Experimental results

SiC (P63mc, 6H, at above 2500 C, for Mn) by measurement -> solid solubility 3e+17 per cm³
Si (for P, 1423 K) by measurement -> solid solubility 1.3e+21 per cm³
Si (for O, 1250 K) by measurement -> solid solubility 6.3e+16 per cm³
SiC (P63mc, 4H, for N) by measurement -> solid solubility 2e+20 per cm³
SiC (P63mc, 6H, maximum, above 2500 C, for W) by measurement -> solid solubility 2.5e+17 per cm³
InAs (codoped, Zn/S = 1:3, total Zn + S, for Zn + S, 1173 K) by measurement -> solid solubility 1.15e+21 per cm³
InAs (codoped, Zn/S = 3:1, total Zn + S, for Zn + S, 973 K) by measurement -> solid solubility 2e+20 per cm³
SiC (solubility limit, for Al) by measurement -> solid solubility 1e+21 per cm³